{"formula": "Ar (solid, cryogenic solid)", "source": "experimental", "density [g/cm³]": 1.6}
{"formula": "Na2Ca3B5O8(SO4)2Cl(OH)2 (C2/c, heidornite)", "source": "experimental", "density [g/cm³]": 2.8}
{"formula": "WOF4 (C2/m, monoclinic)", "source": "experimental", "density [g/cm³]": 5.1}
{"formula": "Rb2MnF6 (Fm-3m, cubic, K2PtCl6 type)", "source": "experimental", "density [g/cm³]": 3.7}
{"formula": "CsMnO4 (orthorhombic)", "source": "experimental", "density [g/cm³]": 3.6}
{"formula": "Ag3Sn (aged filings)", "source": "experimental", "density [g/cm³]": 9.8}
{"formula": "K2Cr2O7 (P-1, lopezite, calculated from X-ray cell)", "source": "experimental", "density [g/cm³]": 2.7}
{"formula": "CoCl2 (298 K)", "source": "experimental", "density [g/cm³]": 3.4}
{"formula": "Sr2IrH5 (Fm-3m, fluorite-type metal lattice)", "source": "experimental", "density [g/cm³]": 5.5}
{"formula": "Cu2HgSnTe4 (tetragonal, calculated from lattice parameters)", "source": "experimental", "density [g/cm³]": 6.8}
{"formula": "AgFe3(SO4)2(OH)6 (R-3m, argentojarosite, X-ray density)", "source": "experimental", "density [g/cm³]": 3.7}
{"formula": "Gd3Sc2Ga3O12 (Nd,Cr-codoped)", "source": "experimental", "density [g/cm³]": 6.5}